Laboratory data

LiNbO3 (at 530 nm, in the basal plane) | lab-measured | refractive index 2.32
NH4H2PO4 (in the basal plane) | lab-measured | refractive index 1.526
As2S3 (amorphous, glass) | lab-measured | refractive index 2.35
MgFe2(OH)2(PO4)2(H2O)8 (at 589 nm, least principal value) | lab-measured | refractive index 1.584
Al (film, at 1100 nm, typical value for PVD metal) | lab-measured | refractive index 1.01
K2Mg(SO4)2(H2O)6 (at 656 nm, greatest principal value) | lab-measured | refractive index 1.4743
Ho2O3 (film, at 550 nm) | lab-measured | refractive index 2
As2S3 (amorphous, at 1550 nm, annealed glass) | lab-measured | refractive index 2.4
PbNb2O6 (R3m, at 589 nm, changbaiite, in the basal plane) | lab-measured | refractive index 2.485
TiO2 (I41/amd, at 550 nm, anatase, mean over crystal directions) | lab-measured | refractive index 2.54
Zr (polycrystal, at 886 nm) | lab-measured | refractive index 3.1
Cu2ZnSnS4 (at 619.9 nm, 300 K) | lab-measured | refractive index 2.812